By experiment, one obtains for GdFe4As12 (Im-3, polycrystal, filled skutterudite, Curie-Weiss fit above 150 K) a Curie-Weiss temperature of 23 K. By experiment, one obtains for ZnNiMnO4 (spinel) a Curie-Weiss temperature of -200 K. Measurements on NiI2 (83 to 603 K) yield a Curie-Weiss temperature of -42 K. By experiment, one obtains for Fe (β2, Curie-Weiss fit over 1101-1193 K, 1101 to 1193 K) a Curie-Weiss temperature of 1063 K. By experiment, one obtains for Gd0.42Cu0.58 (amorphous) a Curie-Weiss temperature of 85 K. By experiment, one obtains for Sr3V2O7 (polycrystal, tetragonal, metallic; Curie-Weiss fit above 100 K with temperature-independent term) a Curie-Weiss temperature of 24 K. Measurements on CoSO4(H2O)7 (Curie-Weiss fit to paramagnetic susceptibility) yield a Curie-Weiss temperature of -14 K. Measurements on Rb2MoCl6 yield a Curie-Weiss temperature of -176 K. Measurements on CsO2 (II) yield a Curie-Weiss temperature of -7 K. By experiment, one obtains for KMn0.98Ni0.02F3 a Curie-Weiss temperature of -131 K. By experiment, one obtains for ErMn2 (P63/mmc, hexagonal Laves C14) a Curie-Weiss temperature of 14 K. Measurements on Ho5Co6Sn18 (I41/acd, Tb5Rh6Sn18 type, fit above about 140 K) yield a Curie-Weiss temperature of 50.9 K.